Measured properties

- CsBr: heat of fusion (lab-measured) 23.66 kJ/mol
- WO3 (tetragonal): heat of fusion (lab-measured) 73.43 kJ/mol
- BaO: heat of fusion (lab-measured) 61.5 kJ/mol
- As (α-As): heat of fusion (lab-measured) 24.443 kJ/mol
- Fe3O4 (I): heat of fusion (lab-measured) 138 kJ/mol
- SnO2: heat of fusion (lab-measured) 47.59 kJ/mol
- Si4F10: heat of fusion (lab-measured) 29 kJ/mol
- PbCl2: heat of fusion (lab-measured) 21.75 kJ/mol
- Kr (solid): heat of fusion (lab-measured) 1.639 kJ/mol
- Se (hexagonal): heat of fusion (lab-measured) 5.9 kJ/mol
- P (white): heat of fusion (lab-measured) 0.659 kJ/mol
- Zn: heat of fusion (lab-measured) 6.7 kJ/mol